Values from experiment

Task: give the experimental result for Si (just below the band gap energy, 298 K).
Answer: refractive index 3.55

Task: give the experimental result for Ca3Fe4(OH)6(H2O)3(AsO4)4 (C2/c, at 589 nm, arseniosiderite, greatest principal value).
Answer: refractive index 1.898

Task: give the experimental result for SiO2 (at 589 nm, cristobalite, average index).
Answer: refractive index 1.49

Q: What refractive index has been measured for Ti3O5 (at 589 nm, greatest principal value)?
A: 2.32.

Q: What refractive index has been measured for Ca(UO2)2(AsO4)2(H2O)8 (at 589 nm, uranospinite, tetragonal variety, in the basal plane)?
A: 1.586.

Q: What refractive index has been measured for ZrSiO4 (at 589 nm, zircon, high (crystalline) type, least principal value)?
A: 1.925.

Q: What refractive index has been measured for Mg3Mn3B2O10 (at 589 nm, pinakiolite, natural mineral, middle principal value)?
A: 2.05.

Task: give the experimental result for CdS (at 3000 nm).
Answer: refractive index 2.273

Task: give the experimental result for Na5Ti2(Si2O7)(PO4)O2 (P1, at 589 nm, lomonosovite, greatest principal value).
Answer: refractive index 1.778

Q: What refractive index has been measured for CaCuSi4O10 (P4/ncc, at 589 nm, cuprorivaite, in the basal plane)?
A: 1.633.

Q: What refractive index has been measured for Al2O3 (at 667.8 nm, ruby, ruby, 0.05 wt% Cr, in the basal plane, 295 K)?
A: 1.7645.

Q: What refractive index has been measured for K2TiF6 (at 589 nm)?
A: 1.475.

Task: give the experimental result for Mn3O4 (I41/amd, at 671 nm, hausmannite, along c).
Answer: refractive index 2.15

Task: give the experimental result for Sr5(PO4)3Cl (at 589 nm, in the basal plane).
Answer: refractive index 1.655

Task: give the experimental result for Na2Ca2Si3O9 (R-3m, at 589 nm, combeite, in the basal plane).
Answer: refractive index 1.598

Q: What refractive index has been measured for Si (at 10270 nm, 275 K)?
A: 3.4123.

Task: give the experimental result for SrF2 (at 3800 nm).
Answer: refractive index 1.4209

Task: give the experimental result for S (at 535 nm, α, orthorhombic, greatest principal value).
Answer: refractive index 2.2754

Task: give the experimental result for GaP (at 632.8 nm, before ion implantation).
Answer: refractive index 3.2

Task: give the experimental result for Fe3(PO4)2 (P21/c, at 589 nm, sarcopside, natural mineral, middle principal value).
Answer: refractive index 1.728

Q: What refractive index has been measured for LiAlSi2O6 (at 589 nm, spodumene)?
A: 1.66.

Task: give the experimental result for NH4CNS (at 589 nm, least principal value, 298 K).
Answer: refractive index 1.546

Task: give the experimental result for Al2O3 (R-3c, at 589 nm, corundum, in the basal plane).
Answer: refractive index 1.767

Task: give the experimental result for RbCr(SO4)2(H2O)12 (at 431 nm, alum, relative to air, 285 to 290 K).
Answer: refractive index 1.4932